Measured properties

Experiments find that Ni0.0766Mg0.9234O (powder, rock-salt, high-surface-area powder outgassed at 800 C, temperature-independent term subtracted, for Ni, 77 to 373 K) has an effective paramagnetic moment of 3.3 μB.
Experiments find that ErAu3 (Pmmn, polycrystal, TiCu3 type, Curie-Weiss fit 200-300 K, for Er, 200 to 300 K) has an effective paramagnetic moment of 8.99 μB.